Measured properties

Measurements on Na16Ba8Si136 (Fd-3m, type II clathrate) yield a unit cell of a = 14.69 Å. By experiment, one obtains for LaMg (Pm-3m, CsCl type, 298 K) a unit cell of a = 3.965 Å. Measurements on Eu3MoO7 (powder, orthorhombic fluorite superstructure) yield a unit cell of a = 10.631 Å, b = 7.437 Å, c = 7.515 Å. By experiment, one obtains for Pb10Ag3Sb11S28 (owyheeite) a unit cell of a = 22.82 Å, b = 27.2 Å, c = 8.19 Å. Measurements on RuSr2EuCu2O8 (P4/mmm, Ru-1212) yield a unit cell of a = 3.835 Å, c = 11.573 Å. Measurements on LiNiSO4F (triclinic) yield a unit cell of a = 5.143 Å, b = 5.323 Å, c = 7.14 Å. Measurements on GdCu2Si2 (I4/mmm, powder, ThCr2Si2 type, 300 K) yield a unit cell of a = 3.999 Å, c = 9.954 Å. Measurements on Al1.84N0.16O2.52 (γ, 16 mol% AlN) yield a unit cell of a = 7.927 Å. Measurements on Mn2.5Ga (I4/mmm, film, D0_22, on Cr (001)) yield a unit cell of c = 7.07 Å. Measurements on YBa2Cu3O6.85 (orthorhombic Y-123, optimum oxygen content) yield a unit cell of a = 3.8 Å, b = 3.9 Å, c = 12 Å. By experiment, one obtains for Ca2BAsO4(OH)4 (cahnite) a unit cell of c = 6.2 Å. By experiment, one obtains for ScOs2 (P63/mmc, MgZn2 type (C14)) a unit cell of a = 5.188 Å, c = 8.505 Å.